Reported measurements

In the laboratory, AlP (indirect, to X, 300 K) shows a band gap of 2.48 eV.
In the laboratory, BN (cubic, indirect; from aligned B and N K-edge spectra, ±0.5 eV, X-ray emission and absorption) shows a band gap of 6.0 eV.
In the laboratory, TiO2 (anatase, approximate) shows a band gap of 3.2 eV.
In the laboratory, Rb2FeGe3S8 (monoclinic) shows a band gap of 1.64 eV.
In the laboratory, CuAlS2 (chalcopyrite) shows a band gap of 3.6 eV.
In the laboratory, CdP4 (polycrystal, monoclinic, thermal gap from electrical measurements, resistivity and Hall constant) shows a band gap of 1.15 eV.
In the laboratory, Bi2O3 (powder, α) shows a band gap of 2.84 eV.
According to lab measurements, Bi0.88Sb0.12 (approximate, from electrical measurements) has a band gap of 0.01 eV.